{"formula": "PbS (direct, at L point, 300 K)", "source": "measured", "band gap [eV]": 0.41}
{"formula": "CdI2 (bulk)", "source": "measured", "band gap [eV]": 3.1}
{"formula": "InSb (optical, 0 K)", "source": "measured", "band gap [eV]": 0.25}
{"formula": "Sn2Nb2O7 (Fd-3m, pyrochlore)", "source": "measured", "band gap [eV]": 2.4}
{"formula": "P (black phosphorus, 300 K)", "source": "measured", "band gap [eV]": 0.31}
{"formula": "Cs4CuSb2Cl12", "source": "measured", "band gap [eV]": 1.0}
{"formula": "GaN (zinc blende, direct)", "source": "measured", "band gap [eV]": 3.28}
{"formula": "GaN (P63mc, wurtzite, low-temperature data where available)", "source": "measured", "band gap [eV]": 3.49}
{"formula": "GaAs (E0 transition, optical measurement, 298 K)", "source": "measured", "band gap [eV]": 1.43}
{"formula": "Nd2PbSe4 (α, cubic)", "source": "measured", "band gap [eV]": 1.35}
{"formula": "BeO (ground-state structure, not zinc-blende; at Γ)", "source": "measured", "band gap [eV]": 10.59}
{"formula": "CdGeP2 (amorphous, vitreous, p-type, thermal gap from 300 to 800 K conductivity, conductivity versus temperature)", "source": "measured", "band gap [eV]": 1.1}